As measured, SiS2 is found to have a density of 2.04 g/cm³.

KInSn2S6 (trigonal, calculated from X-ray cell, 100 K) was studied experimentally, and its density equals 3.162 g/cm³.

As measured, ZnO (P63mc, wurtzite) is found to have a density of 5.6803 g/cm³.

As measured, BN (theoretical (full) density) is found to have a density of 2.25 g/cm³.

BiVO4 (Pbcn, pucherite) was studied experimentally, and its density equals 6.69 g/cm³.

Cu (theoretical (fully dense) density, 293 K) was studied experimentally, and its density equals 8.932 g/cm³.

TaB (orthorhombic, X-ray density) was studied experimentally, and its density equals 14.29 g/cm³.

TiO2 (P42/mnm, rutile, synthetic, specific gravity) was studied experimentally, and its density equals 4.25 g/cm³.